- ZnP2 (black monoclinic, mP24): unit cell (measured) a = 8.85 Å, b = 7.29 Å, c = 7.56 Å
- K2Ta4O11 (tetragonal bronze): unit cell (measured) a = 12.574 Å, c = 3.969 Å
- CdTe (F-43m, zinc blende): unit cell (measured) a = 6.483 Å
- C60 (orthorhombic 2D polymer, polymerized at 2.5 GPa, 500 C): unit cell (measured) a = 9.026 Å, b = 9.083 Å, c = 15.077 Å
- CaIrO3 (post-perovskite (CaIrO3 type)): unit cell (measured) a = 3.144 Å, b = 9.862 Å, c = 7.297 Å
- PuOBr (tetragonal): unit cell (measured) a = 4.022 Å, c = 7.571 Å
- Li (Im-3m, bcc, isotope 7Li, 298 K): unit cell (measured) a = 3.51 Å
- Mn1.4Co0.6VAl (Fm-3m, polycrystal, L2_1 Heusler, annealed, 298 K): unit cell (measured) a = 5.83 Å
- LiCaN: unit cell (measured) a = 8.471 Å, b = 3.676 Å, c = 5.537 Å
- AmO (fcc): unit cell (measured) a = 5.045 Å
- BaTiO3 (tetragonal perovskite (E2_1)): unit cell (measured) a = 4 Å, c = 4.03 Å
- ZnSe (P63mc, wurtzite, 298 K): unit cell (measured) a = 3.996 Å